PbGd2Te4 (Eg = 0.46 eV) is a narrow-gap material.

PbSb is a metal (Eg = 0 eV).

Lead germanate possesses a band gap of 3.2 eV.

Pb4Pt is a metal (Eg = 0 eV).

Take the band gap of PbBi2O6 to be approximately 1.92 eV.

Consider Ag2PbGeS4, which has a band gap of around 1.68 eV.